In the laboratory, Ag0.9947Sb0.0053 (for Ag, 973 to 1173 K) shows an activation energy of diffusion of 43.5 kcal/mol.
According to lab measurements, Ti (polycrystal, β, low-activation-energy term of two-exponential fit, for V, 1173 to 1813 K) has an activation energy of diffusion of 34.7 kcal/mol.
In the laboratory, K (Im-3m, bcc, for K, 279 to 326 K) shows an activation energy of diffusion of 9.36 kcal/mol.
According to lab measurements, Mg (for In, along c, 747 to 906 K) has an activation energy of diffusion of 34.25 kcal/mol.
According to lab measurements, Cu0.818Ni0.182 (polycrystal, for Zn, 1068 to 1278 K) has an activation energy of diffusion of 51.3 kcal/mol.
According to lab measurements, Pu0.2Zr0.8 (εβ, intrinsic diffusion in a concentration gradient, for Pu, 1023 to 1173 K) has an activation energy of diffusion of 44 kcal/mol.
In the laboratory, Ge (for Sb) shows an activation energy of diffusion of 55.6 kcal/mol.
According to lab measurements, Hf (chemical diffusion, for O, 773 to 1323 K) has an activation energy of diffusion of 50.8 kcal/mol.
According to lab measurements, Ti (Im-3m, bcc, commercial Ti, purity 99.6%, Fe-59 tracer, for Fe, 1238 to 1557 K) has an activation energy of diffusion of 32.9 kcal/mol.
In the laboratory, Ag (for Ru) shows an activation energy of diffusion of 65.8 kcal/mol.
In the laboratory, SiO2 (amorphous, for O2, 1223 to 1351 K) shows an activation energy of diffusion of 27 kcal/mol.
In the laboratory, Nb (for N, 1073 to 1873 K) shows an activation energy of diffusion of 38.8 kcal/mol.